compound	bond length (measured) [Å]
AgNCS (for C-S)	1.6
CsI (Pm-3m, CsCl type, 8-coordinated Cs, for Cs-I, 298 K)	4
GePtSe (Pca21, mean of 3, for Pt-Se)	2.6
Ag (fcc, for Ag-Ag)	2.9